Values from experiment

| compound | melting point [K], measured |
|---|---|
| AgNO3 (I) | 483 |
| Rh (temperature on IPTS-68 scale) | 2236 |
| Mn50Ni41Sn9 (onset of melting (solidus)) | 1205 |
| CaBr2 | 1015 |